Reported measurements

Experiments find that MgCl2(H2O)6 (bischofite, observed) has a density of 1.56 g/cm³. Experiments find that Dy2S3 (monoclinic) has a density of 6.04 g/cm³. Experiment gives ZrO2 (tetragonal, 1273 K) a density of 6.1 g/cm³. Experiments find that Dy2O3 has a density of 8.1 g/cm³. Experiments find that Au (298 K) has a density of 19.37 g/cm³. Experiments find that Fe3Al2(SiO4)3 (garnet, 298 K) has a density of 4.33 g/cm³. Experiment gives Pt0.8234Ru0.1766 (composition converted from weight percent) a density of 19.94 g/cm³. Experiment gives Ag2.66Hg2Sn1.34Se6 (orthorhombic, calculated from X-ray cell) a density of 6.914 g/cm³. Experiments find that Ca2SiO4(H2O) (P21/c, hillebrandite) has a density of 2.66 g/cm³. Experiments find that CoCl2(H2O)2 (C2/m) has a density of 2.477 g/cm³. Experiments find that In2O3 has a density of 7.179 g/cm³. Experiment gives Si0.49Ge0.51 a density of 3.85 g/cm³. Experiment gives CsCl a density of 3.95 g/cm³. Experiments find that Ca8(HPO4)2(PO4)4(H2O)5 (P-1, triclinic) has a density of 2.61 g/cm³. Experiments find that NpBr3 (orthorhombic) has a density of 6.62 g/cm³. Experiment gives ZnCO3 (R-3c, smithsonite) a density of 4.398 g/cm³. Experiments find that CsHF2 has a density of 3.86 g/cm³. Experiments find that Pt (Fm-3m, fcc, mean of direct measurements) has a density of 21.4 g/cm³. Experiments find that AgTmSe2 (orthorhombic, AgErSe2 type) has a density of 7.35 g/cm³. Experiments find that Mg4(Si2O5)3(OH)2(H2O)6 (sepiolite) has a density of 2 g/cm³. Experiment gives BAsO4 (tetragonal, calculated from X-ray cell) a density of 3.642 g/cm³. Experiment gives Se (hexagonal-rhombohedral (grey, metallic)) a density of 4.82 g/cm³. Experiment gives Pb6(BO3)2(WO4)O2 (Cmcm, calculated from X-ray cell) a density of 7.935 g/cm³. Experiment gives Ga (orthorhombic, solid, 302.8 K) a density of 5.904 g/cm³.